The bandgap of Ag₂GeTe₃ is about 0.25 eV.

Tl₂GeTe₅'s bandgap is around 0.17 eV.